Measured properties

- Cu (polycrystal, value at 0 K): work function (experimental) 4.42 eV
- Li (bcc, printed beside the (100) row; possibly polycrystalline or film, orientation mark not legible): work function (experimental) 2.9 eV